Experimental results

- CsGa(PO3)4 (cubic): density (experimental) 3.43 g/cm³